Values from experiment

Experiment gives Ti an elastic constant C12 of 90 GPa.
Experiments find that NaBr has an elastic constant C12 of 9.9 GPa.
Experiments find that Hf (73 K) has an elastic constant C12 of 74.7 GPa.
Experiments find that Ag (298 K) has an elastic constant C12 of 89.7 GPa.
Experiment gives NaF (Fm-3m, rock-salt) an elastic constant C12 of 24.4 GPa.
Experiments find that BaSO4 (barite, 298 K) has an elastic constant C12 of 51.3 GPa.
Experiments find that Ti has an elastic constant C12 of 92 GPa.
Experiments find that Cr has an elastic constant C12 of 67 GPa.